Bi4Ti3O12 (orthorhombic Aurivillius) | experimental | unit cell a = 5.45 Å, b = 5.41 Å, c = 32.82 Å
BaV3(PO4)2(OH)5(H2O) (R-3m, springcreekite) | experimental | unit cell a = 7.258 Å, c = 17.361 Å
Ba2ErNbO6 (Fm-3m, cubic double perovskite) | experimental | unit cell a = 8.427 Å
CaSn3 (Pm-3m, ordered Cu3Au type) | experimental | unit cell a = 4.742 Å